compound, source, cohesive energy [kJ/mol]
"Ca (enthalpy of atomisation at 298 K, not 0 K, 298 K)", measured, 178.2